Laboratory data

Researchers measured Ca4.5Si6O16(OH)(H2O)5 (normal 11 Å tobermorite, tobermorite-2M (MDO2), c-unique monoclinic cell, gamma 123.18 deg) and found that its unit cell is a = 6.73 Å, b = 7.37 Å, c = 22.68 Å.

When FeO(OH) (delta) is measured, the unit cell is a = 2.93 Å, c = 4.49 Å.

Researchers measured Mg(UO2)2(AsO4)2(H2O)12 (nováčekite, tetragonal) and found that its unit cell is a = 7.16 Å, c = 20.19 Å.

Researchers measured Ru (P63/mmc, hcp, along a) and found that its unit cell is a = 2.7 Å.

When Zn0.8Mg0.2Mn2O4 (tetragonally distorted spinel, face-centred pseudo-cubic cell, 298 K) is measured, the unit cell is a = 8.09 Å, c = 9.25 Å.

When BiFeO3 (hexagonal axes) is measured, the unit cell is a = 5.59 Å.

Researchers measured Ba12Ir6Co6O36.24 (R-3m, 12R) and found that its unit cell is a = 5.72 Å, c = 28.41 Å.

When Ga2S3 (F-43m, zincblende, defect structure) is measured, the unit cell is a = 5.17 Å.

Researchers measured Ce2Pb(SiSe4)2 (trigonal) and found that its unit cell is a = 9.35 Å, c = 27.91 Å.

Researchers measured Ti (P63/mmc, α, hcp) and found that its unit cell is a = 2.94 Å, c = 4.67 Å.

Researchers measured SrUO3 (perovskite) and found that its unit cell is a = 6.01 Å, b = 8.6 Å, c = 6.17 Å.

Researchers measured Co21Re2B6 (Fm-3m, Cr23C6 type (tau)) and found that its unit cell is a = 10.49 Å.

Researchers measured Cr11Ge19 (Mn11Si19 type) and found that its unit cell is a = 5.79 Å, c = 51.87 Å.

When FeS (P63/mmc, δ, NiAs type) is measured, the unit cell is a = 3.53 Å, c = 5.8 Å.

Researchers measured Ca2ZnSi2O7 (P-421m, hardystonite) and found that its unit cell is a = 7.83 Å, c = 5.01 Å.

When PbCuNd(CO3)3(OH)(H2O)1.5 (schuilingite-(Nd)) is measured, the unit cell is a = 7.43 Å, b = 18.89 Å, c = 6.4 Å.